formula & method & Debye temperature [K] \\
\hline
NbC0.5 (orthorhombic, calorimetric) & experiment & 662 \\
NaCl (mean value fitted over the temperature range, calorimetric, 25 to 664 K) & experiment & 281 \\
Au (value at 0 K, elastic) & experiment & 162 \\
U (Debye fit near T = 0.3 theta, calorimetric) & experiment & 207 \\
IrSi3 (P63mc, hexagonal, calorimetric) & experiment & 516 \\
GdMnO3 (approximate, from low-temperature specific heat, calorimetric) & experiment & 474 \\
Cr0.815Fe0.185 (powder, as-filed unmilled alloy, from second-order Doppler shift) & experiment & 470 \\
MnFeP0.5As0.4Si0.1 (from temperature dependence of average isomer shift) & experiment & 350 \\